composition & method & resistivity [μΩ cm] \\
\hline
Mn (α, 293 K) & experiment & 144 \\
ZrB2 (1300 K) & experiment & 32 \\
TiB (293 K) & experiment & 40 \\
CrO2 (rutile or MoO2 type, 300 K) & experiment & 300 \\
Li (293 K) & experiment & 9.34 \\
Zr (293 K) & experiment & 43.5 \\
In (273 K) & experiment & 7.8 \\
Au0.99Pd0.01 (1 at.% impurity dissolved in Au) & experiment & 2.9 \\
C6Li (stage 1, along c, 300 K) & experiment & 50 \\
Rh (ideal part, residual resistivity 0.0084 uohm cm separated, 500 K) & experiment & 9.2 \\
Al (conductivity, 99% pure, 90 K) & experiment & 0.5599 \\
Be (293 K) & experiment & 4.17 \\
Zn (electrical conductivity, high purity, 293 K) & experiment & 5.92 \\
Al0.996Cu0.004 (alloy, composition converted from wt%, 300 K) & experiment & 2.82 \\
CoSi2 (film, co-sputtered film, 300 K) & experiment & 25 \\
Pu (301 K) & experiment & 145 \\
Ti (300 K) & experiment & 42.7 \\
Co (along a, 300 K) & experiment & 5.8 \\
ZrC (Fm-3m, NaCl type (B1), 298 K) & experiment & 64 \\
Cd (hexagonal) & experiment & 7.7 \\
As (along c, 300 K) & experiment & 38.6 \\
Cs (293 K) & experiment & 20.5 \\
Ir0.028Pd0.972 (composition converted from weight percent Ir) & experiment & 14.3 \\
Cu0.805Zn0.195 (polycrystal, 350 K) & experiment & 5.71 \\